compound	melting point (lab-measured) [°C]
Mo3Ga (incongruent)	1820